Reported measurements

[experimental] InSb (1e+15 carriers per cm³, n-type, nominal carrier density, 77 K): electron mobility = 350000 cm²/(V s)